Measured properties

[measured] La(Fe0.94Co0.06)11.83Al1.17 (Fm-3c, NaZn13 type): Curie temperature = 273 K
[measured] FePd3 (Pm-3m, Cu3Au type): Curie temperature = 529 K
[measured] NdNi4B: Curie temperature = 12 K
[measured] LaFe11.6Si1.4 (polycrystal, first-order transition, on cooling): Curie temperature = 193 K
[measured] U2Ga3 (U2Ga3 type): Curie temperature = 23 K
[measured] AuFe: Curie temperature = 300 K
[measured] DyCo3FeB: Curie temperature = 650 K
[measured] Pr2Co15Fe2: Curie temperature = 1179 K
[measured] Dy: Curie temperature = 88.3 K
[measured] Pd0.98Fe0.02H0.65 (β-hydride, hydrogen content approximate): Curie temperature = 3.7 K
[measured] Pt0.937Fe0.063: Curie temperature = 104 K
[measured] Ni0.76Rh0.24: Curie temperature = 273 K
[measured] Mn4N0.79 (ε): Curie temperature = 774 K
[measured] TbCo4B: Curie temperature = 450 K
[measured] CePt (Cmcm, CrB type): Curie temperature = 6 K
[measured] Tb2Fe17N2.3 (R-3m, Th2Zn17 type): Curie temperature = 733 K